Mn3(PO4)2(H2O)7 (switzerite, P21/a setting) | lab-measured | unit cell a = 8.528 Å, b = 13.166 Å, c = 11.812 Å
Ni3Pb2S2 (shandite, rhombohedral) | lab-measured | unit cell a = 5.576 Å, c = 13.658 Å